Experiment gives GaAs (acceptor, approximate, for C) a defect level above the valence band of 27 meV.
Experiments find that Ge (nonhydrogenic multiple acceptor, ionization energy, for Be) has a defect level above the valence band of 24.81 meV.
Experiment gives C (Fd-3m, diamond, acceptor, thermal ionization energy, natural type IIb, for B) a defect level above the valence band of 368 meV.
Experiments find that GaP (acceptor, P site, for Ge) has a defect level above the valence band of 257 meV.
Experiments find that Ge (acceptor, ionisation of neutral Be; D-line energy plus 2.53 meV effective-mass correction, for Be, 4.2 K) has a defect level above the valence band of 24.3 meV.
Experiment gives Ga0.8In0.2As0.12Sb0.88 (film, double acceptor, shallower level, tentative assignment, undoped p-type, for group-III-on-V antisite) a defect level above the valence band of 24 meV.
Experiments find that CdTe (film, acceptor, Te site, from electron-to-acceptor peak, for As) has a defect level above the valence band of 58 meV.
Experiments find that CuInSe2 (acceptor, tentative assignment, air-annealed p-type, for Cu vacancy) has a defect level above the valence band of 50 meV.
Experiments find that GaAs (acceptor, for Zn, 20 K) has a defect level above the valence band of 30.6 meV.
Experiments find that SiC (acceptor, shallowest reported value, polytype not restated (4H discussed), for B) has a defect level above the valence band of 285 meV.
Experiment gives SiC (6H, acceptor, k1 site, thermal activation energy, tentative assignment, for B, 150 to 320 K) a defect level above the valence band of 400 meV.
Experiment gives CuInSe2 (I-42d, chalcopyrite, acceptor, for In vacancy) a defect level above the valence band of 80 meV.
Experiments find that Ge (neutral double acceptor, for Mn) has a defect level above the valence band of 55 meV.
Experiment gives Ge (neutral double acceptor, for Mg) a defect level above the valence band of 35.85 meV.
Experiment gives InN (acceptor, approximate, low temperature, partially carrier-compensated layers, for Mg) a defect level above the valence band of 61 meV.
Experiment gives Si (acceptor, hole ground state, for In) a defect level above the valence band of 156 meV.
Experiment gives GaAs (acceptor, for Mg) a defect level above the valence band of 28.8 meV.
Experiments find that Si (acceptor, neutral, ground state, for In) has a defect level above the valence band of 160 meV.
Experiments find that CdTe (acceptor, A center, Br on Te site, for Cd vacancy-Br complex) has a defect level above the valence band of 119 meV.
Experiment gives GaP (for Fe) a defect level above the valence band of 750 meV.
Experiments find that CuInSe2 (chalcopyrite, acceptor, for Cu vacancy) has a defect level above the valence band of 70 meV.
Experiment gives GaN (acceptor, Ga site, for Mg) a defect level above the valence band of 200 meV.
Experiment gives GaAs (acceptor, 1S ground state, for Be) a defect level above the valence band of 28 meV.
Experiment gives SiC (6H, deep acceptor, thermal activation energy, tentative assignment, for D center (boron-related complex), 150 to 320 K) a defect level above the valence band of 575 meV.
Experiment gives Si (for Cu-Cu pair) a defect level above the valence band of 102 meV.
Experiment gives GaN (film, acceptor, as-grown p-type film, for Mg, 298 K) a defect level above the valence band of 142 meV.
Experiments find that ZnO (acceptor, on Zn site, for Au) has a defect level above the valence band of 450 meV.
Experiments find that GaAs (acceptor, As site, for C) has a defect level above the valence band of 26.7 meV.
Experiments find that Ge (substitutional, overcharged acceptor Cu+ state, binding energy of fourth hole, very low temperature (~1 K), for Cu) has a defect level above the valence band of 2 meV.
Experiments find that SiC (R3m, 15R, acceptor, hexagonal site, for B) has a defect level above the valence band of 666 meV.
Experiments find that InAs (acceptor, on As site, for Si) has a defect level above the valence band of 20 meV.
Experiment gives Ge (acceptor, optical ionisation energy, for Ga) a defect level above the valence band of 11.32 meV.